Reported measurements

Q: What Young's modulus has been measured for Rh (dynamic loading, 293 K)?
A: 378 GPa.

Q: What Young's modulus has been measured for B4C (whisker, tensile along whisker axis)?
A: 483 GPa.

Task: give the experimental result for AlN (ceramic, typical value).
Answer: Young's modulus 345 GPa

Q: What Young's modulus has been measured for SiC (alpha, whisker, along whisker axis, 298 K)?
A: 483 GPa.

Q: What Young's modulus has been measured for NbTiZr (polycrystal, 298 K)?
A: 88 GPa.

Q: What Young's modulus has been measured for B4C?
A: 445 GPa.

Task: give the experimental result for Al (maximum over directions, along [111]).
Answer: Young's modulus 75.51 GPa

Task: give the experimental result for Nb2Be17 (rhombohedral).
Answer: Young's modulus 296.3 GPa

Q: What Young's modulus has been measured for Zn (along c)?
A: 34.9 GPa.

Q: What Young's modulus has been measured for Pd79.5Ni4Si16.5 (amorphous, 298 K)?
A: 89.9 GPa.

Task: give the experimental result for Ni0.508Ti0.492 (austenite, superelastic Nitinol, 296 K).
Answer: Young's modulus 62 GPa

Q: What Young's modulus has been measured for ZrO2 (ceramic, pressureless sintered with 3 wt% Y2O3)?
A: 206 GPa.

Task: give the experimental result for Al2O3 (ceramic, 99.7% pure, >99% dense, 2 um grains).
Answer: Young's modulus 386 GPa

Task: give the experimental result for Ca5(PO4)3OH (hydroxyapatite, synthetic).
Answer: Young's modulus 117 GPa

Q: What Young's modulus has been measured for Al2O3 (fiber, along its axis)?
A: 379 GPa.

Q: What Young's modulus has been measured for Al2O3 (ceramic, indicative value)?
A: 380 GPa.

Task: give the experimental result for Al2O3 (ceramic, 99.8% alumina, sintered, not fully dense).
Answer: Young's modulus 345 GPa

Task: give the experimental result for Er (hexagonal, 298 K).
Answer: Young's modulus 73.2 GPa

Task: give the experimental result for Al2O3 (powder, reinforcement particulate).
Answer: Young's modulus 420 GPa

Q: What Young's modulus has been measured for Cu (fcc)?
A: 132 GPa.

Q: What Young's modulus has been measured for SiC (ceramic, α (4H reflection used), hot isostatically pressed, polished)?
A: 428.76 GPa.

Q: What Young's modulus has been measured for ZnSe (cubic)?
A: 69 GPa.

Task: give the experimental result for SiO2 (alpha-quartz, along a).
Answer: Young's modulus 78 GPa

Task: give the experimental result for Nb (polycrystal, VRH average of measured single-crystal constants).
Answer: Young's modulus 104.5 GPa